Pb (99.73+% pure, 298 K) by measurement -> resistivity 21 μΩ cm
ZrC (Fm-3m, NaCl type) by measurement -> resistivity 63 μΩ cm
Mo0.886Re0.114 (1773 K) by measurement -> resistivity 68 μΩ cm
Au0.684Pd0.316 (80 wt% Au, 300 K) by measurement -> resistivity 13 μΩ cm
Sn (conductivity, 293 K) by measurement -> resistivity 12 μΩ cm
Nb2AlC (MAX phase, residual resistivity ratio 2.8, 300 K) by measurement -> resistivity 39 μΩ cm
TbB4 (ceramic, sintered, corrected for 22-30% porosity, 298 K) by measurement -> resistivity 32 μΩ cm
Ru (P63/mmc, hcp, 295 K) by measurement -> resistivity 7.4 μΩ cm